Experimental results

Researchers measured Ba2InSbSe5 (orthorhombic, 153 K) and found that its unit cell is a = 4.305 Å, b = 18.968 Å, c = 13.034 Å.

When NiS (P63/mmc, NiAs type) is measured, the unit cell is a = 3.427 Å, c = 5.311 Å.

When NbN (powder, ε (NbN I), hexagonal) is measured, the unit cell is a = 2.952 Å, c = 11.25 Å.

Researchers measured CrCl3 (P3212, hexagonal CrCl3 type) and found that its unit cell is a = 6 Å, c = 17.3 Å.

When CeC2 (I4/mmm, CaC2 (C11) type, tetragonal, face-centred tetragonal cell) is measured, the unit cell is a = 5.49 Å, c = 6.49 Å.

Researchers measured Lu2SiO5 (monoclinic C2/c) and found that its unit cell is a = 14.254 Å, b = 6.641 Å, c = 10.241 Å.

When Sb2O3 (Fd-3m, senarmontite) is measured, the unit cell is a = 11.06 Å.

When Er2O2SO4 (powder) is measured, the unit cell is a = 13.241 Å, b = 4.128 Å, c = 7.986 Å.

When Fe3GeC0.45 (cubic, fcc metal sublattice with interstitial C) is measured, the unit cell is a = 3.66 Å.

When KNbO3 (E2_1 (perovskite type)) is measured, the unit cell is a = 4.02 Å.

Researchers measured LiMnTiO4 (Fd-3m, spinel) and found that its unit cell is a = 8.3 Å.

When PrBa0.5Sr0.5Co2O5 (Pm-3m, powder, cubic perovskite, oxygen content 5+delta, 298 K) is measured, the unit cell is a = 3.845 Å.